Experimental results

CaHAsO4(H2O) (at 589 nm, haidingerite, middle principal value) was studied experimentally, and its refractive index equals 1.602.